Measured properties

compound & method & vacancy migration energy [kcal/mol] \\
\hline
CaF2 (from ionic conductivity, near 600 C, for F, 873 K) & experiment & 12 \\
BeO (for Be) & experiment & 56 \\
CaF2 (Fm-3m, fluorite, anion vacancy, for F) & experiment & 16 \\